Measured properties

Experiments find that LiNbO3 has a piezoelectric coefficient e22 of 2.4 C/m².